C (Fd-3m, (100) face, diamond, clean surface, with Zr) | lab-measured | Schottky barrier for holes 0.7 eV
SiC (P63mc, (0001) face, 4H, p-type, contact annealed at 300 C, ideality factor 1.29, with Au) | lab-measured | Schottky barrier for holes 1.31 eV
SiC (P63mc, 6H, p-type, with Al) | lab-measured | Schottky barrier for holes 1.36 eV
GaAs (Fermi level above valence maximum at interface, from Schottky barrier data, with Au) | lab-measured | Schottky barrier for holes 0.52 eV
Si (interface Fermi level relative to valence band maximum, with Au) | lab-measured | Schottky barrier for holes 0.32 eV
Si (with ErSi1.7) | lab-measured | Schottky barrier for holes 0.85 eV
Si (p-type, approximate value, with PtSi) | lab-measured | Schottky barrier for holes 0.3 eV
GaAs (with Al) | lab-measured | Schottky barrier for holes 0.5 eV
GaAs (p-type, with Ag, 300 K) | lab-measured | Schottky barrier for holes 0.63 eV
CdTe (p-type, with Au) | lab-measured | Schottky barrier for holes 0.6 eV
GaAs (vacuum cleaved, with Au, 300 K) | lab-measured | Schottky barrier for holes 0.42 eV
Si (p-type, with Al) | lab-measured | Schottky barrier for holes 0.7 eV
Si ((100) face, p-type Si, ideality factor 1.04, with YbSi1.8, 298 K) | lab-measured | Schottky barrier for holes 0.82 eV
WSe2 (metal is OH- and F-terminated Ti2C MXene, transferred contact, with Ti2C) | lab-measured | Schottky barrier for holes 0.23 eV
GaAs (p-type, 3.0 ML Ga interlayer, with Sb) | lab-measured | Schottky barrier for holes 0.46 eV
BP (with Au, 300 K) | lab-measured | Schottky barrier for holes 0.87 eV
InP ((100) face, p-type, chemically etched surface, with Ag, 300 K) | lab-measured | Schottky barrier for holes 0.81 eV
SiC (P63mc, (0001) face, 4H, p-type, with Ti) | lab-measured | Schottky barrier for holes 2.07 eV
Si ((001) face, laterally homogeneous, image-force corrected, with CrSi2) | lab-measured | Schottky barrier for holes 0.45 eV
Si (p-type Si, with PtSi) | lab-measured | Schottky barrier for holes 0.23 eV
SiC (P63mc, (000-1) face, 6H, p-type, C-terminated face, with Au) | lab-measured | Schottky barrier for holes 1.53 eV
Si (p-type, amorphous alloy contact, annealed 400 C 30 min, with Ni36W64) | lab-measured | Schottky barrier for holes 0.43 eV
InP ((100) face, p-type, chemically etched surface, with Al, 300 K) | lab-measured | Schottky barrier for holes 0.89 eV
Si (p-type Si, with Cu3Si) | lab-measured | Schottky barrier for holes 0.48 eV
GaAs (p-type, with Ni) | lab-measured | Schottky barrier for holes 0.62 eV
InP (p-type, with Pd) | lab-measured | Schottky barrier for holes 0.823 eV
SiC (4H, before anneal, with Au) | lab-measured | Schottky barrier for holes 1.49 eV
Ge (interface Fermi level above valence-band maximum, with Al) | lab-measured | Schottky barrier for holes 0.18 eV
GaP (with Au, 298 K) | lab-measured | Schottky barrier for holes 0.75 eV
CuInSe2 (film, p-type, with Mo) | lab-measured | Schottky barrier for holes 0.3 eV
Si (interface Fermi level relative to valence-band maximum, with Au) | lab-measured | Schottky barrier for holes 0.32 eV
Si (p-type, typical value, with Au) | lab-measured | Schottky barrier for holes 0.3 eV